Laboratory data

composition, source, melting point [°C]
KReO4, experimental, 552
"Ba(Mg0.3333Ta0.6667)O3 (perovskite, approximate)", experimental, 3000
"Cu3As (domeykite, hexagonal)", experimental, 830
CdGa3PrS7 (tetragonal), experimental, 925
MgBr2, experimental, 695
Ge (diamond structure), experimental, 937
Na2B8O13, experimental, 816
Cu8GeSe6 (incongruent), experimental, 810
"Ti0.76O0.24 (αTi (hexagonal solid solution), congruent)", experimental, 1885
"FeB (Pnma, B27 type)", experimental, 1590
Am2O3, experimental, 2200
Zr3S4, experimental, 1850
As2O3, experimental, 275
YAlO3 (perovskite), experimental, 1875
Bi, experimental, 273.1
Na4P2O7(Na2MoO4)2 (congruent), experimental, 820
"Ni3Al (γ', incongruent, peritectic temperature)", experimental, 1395
HfC, experimental, 3928
Sn (approximate value), experimental, 232
"HoBr3 (R-3, FeCl3 type)", experimental, 919
RbBe2F5, experimental, 450
Au0.572Ag0.378Pt0.050, experimental, 1029
Te3F14O2 (freezing point), experimental, -27
CuO, experimental, 1325
"SnBi4Te4 (trigonal, incongruent)", experimental, 558
NiSb, experimental, 1160
Cu5Cd8 (congruent), experimental, 563
TaB2, experimental, 3150
Se, experimental, 220.2
"Na2Ga2GeSSe5 (orthorhombic, congruent)", experimental, 606
"SrI2 (Pbca, SrI2-I, orthorhombic Pbca, second heating cycle, dehydrated)", experimental, 534
"Ga (Cmce, orthorhombic)", experimental, 29.78